Measured properties

[measured] FeOOH (δ, disordered CdI2 type): unit cell = a = 2.941 Å, c = 4.58 Å
[measured] Rb1.67Mg0.67Al10.33O17 (β''-Al2O3): unit cell = a = 5.613 Å
[measured] Pb2SnO4 (tetragonal): unit cell = a = 8.738 Å, c = 6.313 Å
[measured] ZrNi (CrB type): unit cell = a = 3.258 Å, b = 9.941 Å, c = 4.094 Å
[measured] NaCaPO4 (α, phase stable above 680 C): unit cell = a = 9.32 Å, b = 6.83 Å, c = 5.22 Å
[measured] YbVO4 (tetragonal): unit cell = a = 7.034 Å, c = 6.243 Å
[measured] TiCr2 (Fd-3m, C15): unit cell = a = 6.91 Å
[measured] NiUO4 (powder, β): unit cell = a = 6.472 Å, b = 6.87 Å, c = 6.472 Å
[measured] Fe0.33Co0.33Ni0.33F2 (P42/mnm, rutile): unit cell = a = 4.68 Å, c = 3.175 Å
[measured] CsCl (Pm-3m, CsCl type, 298 K): unit cell = a = 4.11 Å
[measured] Hf (α, hcp, 298 K): unit cell = a = 3.206 Å, c = 5.087 Å
[measured] SnS (film, herzenbergite, in mixed-phase film with rock-salt SnS, overall Sn/S 1.31, Pbnm setting): unit cell = a = 4.355 Å, b = 11.232 Å, c = 3.985 Å
[measured] V5B6 (orthorhombic): unit cell = a = 3.058 Å, b = 21.25 Å, c = 2.974 Å
[measured] Sr0.92Nd0.08CuO2 (film, tetragonal infinite layer, epitaxial on (100) SrTiO3, along c): unit cell = c = 3.34 Å
[measured] W2P (hexagonal): unit cell = a = 6.18 Å, c = 6.78 Å
[measured] CaCO3 (R-3c, calcite): unit cell = a = 4.994 Å, c = 17.08 Å
[measured] Na4Ca(CO3)3 (Ia-3d, synthesized at 6 GPa): unit cell = a = 14.577 Å
[measured] EuBr3 (PuBr3 type): unit cell = b = 12.66 Å
[measured] CeO2 (cubic): unit cell = a = 5.412 Å
[measured] Th (β, high-temperature phase, 1623-2023 K): unit cell = a = 4.11 Å
[measured] ZnGa2Te4 (defect chalcopyrite, structure assignment marked uncertain, 298 K): unit cell = a = 5.937 Å, c = 11.87 Å
[measured] Nb3Co1.5Al1.5C (Fd-3m, eta (filled Ti2Ni type)): unit cell = a = 11.6 Å
[measured] Tl2SiS3 (triclinic): unit cell = b = 6.711 Å
[measured] Rh (fcc): unit cell = a = 3.79 Å